Measured properties

formula & method & core-level binding energy [eV] \\
\hline
Au (4p3/2, for Au) & experiment & 547 \\
W (4p3/2, for W) & experiment & 423 \\
Tl2CaBa2Cu2O8 (ceramic, 3d5/2, C1s at 285.0 eV, sample about 80% this phase, for Ba) & experiment & 779.5 \\
YBa2Cu3O6.95 (orthorhombic, 2s, relative to Fermi level, for O) & experiment & 20.1 \\